Q: What superconducting temperature has been measured for Al (fcc)?
A: 1.19 K.

Q: What superconducting temperature has been measured for La1.7Gd0.1Sr0.2CuO4 (onset, oxygen content 4-y)?
A: 30 K.

Task: give the experimental result for YBa2Cu2.7Co0.3O7.09 (tetragonal 1-2-3, onset).
Answer: superconducting temperature 22 K

Q: What superconducting temperature has been measured for YBa2Cu3O7 (film, 200 nm c-axis film on LSMO/Ni/Cu)?
A: 90.4 K.